Reported measurements

According to lab measurements, Ca5(PO4)3F (P63/m, apatite, approximate) has a melting point of 1700 °C. In the laboratory, HfO2 shows a melting point of 2750 °C.